- (NH4)2H3IO6 (R-3, hexagonal cell, 293 K): unit cell (lab-measured) a = 6.93 Å, c = 11.16 Å
- Li2MnSiO4 (Pmnb): unit cell (lab-measured) a = 6.31 Å, b = 10.77 Å, c = 5.01 Å
- Er (P63/mmc, hcp, 298 K): unit cell (lab-measured) a = 3.56 Å, c = 5.59 Å
- TiO2 (P42/mnm, powder, rutile, 673 K): unit cell (lab-measured) a = 4.61 Å, c = 2.97 Å
- Te (selenium type): unit cell (lab-measured) a = 4.5 Å, c = 5.91 Å
- CsHgPrSe3 (orthorhombic, 153 K): unit cell (lab-measured) a = 4.34 Å, b = 15.74 Å, c = 11.24 Å
- MnAl2O4 (Fd-3m, spinel): unit cell (lab-measured) a = 8.24 Å
- YAlO3 (orthorhombic perovskite): unit cell (lab-measured) a = 5.33 Å, b = 7.37 Å, c = 5.18 Å
- Ce (Im-3m, δ (bcc, A2), 1040 K): unit cell (lab-measured) a = 4.1 Å
- Ti0.79In0.21 (P63/mmc, Mg3Cd type (D0_19)): unit cell (lab-measured) a = 5.89 Å, c = 4.76 Å
- RbGaGe3O8 (high sanidine, 298 K): unit cell (lab-measured) a = 9.2 Å, b = 13.63 Å, c = 7.51 Å
- CuInSe2 (I-42d, film, chalcopyrite, flash evaporated, Cu/In near 1): unit cell (lab-measured) a = 5.79 Å
- In0.13Co4Sb12 (filled skutterudite, 295 K): unit cell (lab-measured) a = 9.05 Å
- Mn3.1Hg0.9N (perovskite type): unit cell (lab-measured) a = 4.07 Å
- CaPdF4 (I4/mcm, KBrF4 type): unit cell (lab-measured) a = 5.52 Å, c = 10.57 Å
- Eu2(MoO4)3: unit cell (lab-measured) a = 10.41 Å, b = 10.44 Å, c = 10.73 Å